Laboratory data

composition & method & refractive index \\
\hline
(NH4)2SO4 (at 589 nm, orthorhombic, middle principal value, 298 K) & experiment & 1.523 \\
La0.18Y1.82O3 (ceramic, at 546.1 nm, cubic) & experiment & 1.9699 \\